Table 6. Bandgap of some solids
Material	$E_g$ (eV)
CdIn2Se2S2	1.95
cadmium telluromolybdate	3.59